Experiments find that Fe0.15Co0.85As3 (skutterudite, per Fe atom, core diamagnetism of CoAs3 subtracted, for Fe) has an effective paramagnetic moment of 1.88 μB.
Experiments find that Pu2S3 (Ce2S3 type, for Pu) has an effective paramagnetic moment of 0.6 μB.
Experiment gives U0.4Gd0.6Ga2 (P6/mmm, AlB2 type, average over U and Gd atoms) an effective paramagnetic moment of 5.7 μB.
Experiment gives K2UF6 (fit above 198 K, for U) an effective paramagnetic moment of 3.45 μB.
Experiment gives Li4FeSbO6 (C2/m, for Fe) an effective paramagnetic moment of 5.93 μB.
Experiments find that MnCO3 (R-3c, rhodochrosite, for Mn) has an effective paramagnetic moment of 5.56 μB.
Experiment gives NdRu4As12 (Im-3, filled skutterudite, Curie-Weiss fit below 10 K, for Nd) an effective paramagnetic moment of 2.21 μB.
Experiment gives EuRu4Sb12 (filled skutterudite, for Eu) an effective paramagnetic moment of 8 μB.